| composition | defect level below the conduction band [eV], measured |
|---|---|
| SiC (R3m, 15R, donor, for N) | 0.052 |
| GaP (donor, P site, for Te) | 0.09 |
| C (Fd-3m, diamond, donor, ionisation energy, very lightly doped, from donor-acceptor pair luminescence, for P) | 0.65 |
| SiC (6H, donor, for V) | 1.48 |
| ZnSe (donor, for Ga) | 0.028 |
| GaAs (donor, EL2, for As antisite on Ga) | 0.75 |
| ZnO (donor, interstitial, for Li) | 0.05 |
| Si (donor, for Pt) | 0.82 |
| Si (deep acceptor, for Pt) | 0.25 |
| Si (electron-irradiated Czochralski silicon, for interstitial boron-interstitial oxygen pair (BiOi)) | 0.23 |
| Si (electron-irradiated, for divacancy) | 0.39 |
| PbS (donor, interstitial, for Cu) | 0.02 |
| GaAs (double donor, second level (+/++), for EL2 defect (As antisite related)) | 1 |
| GaAs (As on Ga site, associated with EL2, for arsenic antisite) | 0.75 |
| Si (enthalpy from electron thermal emission, for Au) | 0.553 |
| Ge (donor, for Ge interstitial) | 0.04 |
| Si (double donor, +/++ level, metastable state of negative-U centre, for oxygen-related thermal double donor) | 0.15 |
| C (Fd-3m, film, diamond, deuterium-related donor, B-doped layer deuterated, annealed 520 C further 1 h, for D) | 0.31 |
| Si (single donor, substitutional, for Sb) | 0.04277 |
| CaS (electron trap, glow peak at 226 K, for S vacancy) | 0.32 |
| GaP (isoelectronic electron trap, N on P site, for N) | 0.008 |
| Si (donor, interstitial, for Mn) | 0.42 |
| ZnO (donor, Fe on Zn site, E2 level, apparent energy lowered by electric field, for Fe) | 0.2 |
| V2O5 (film, donor, thin film on quartz particles, for O vacancy) | 0.42 |